Experimental results

## Au (Fm-3m, fcc, 300 K)
Experimental results
thermal conductivity: 320 W/(m K)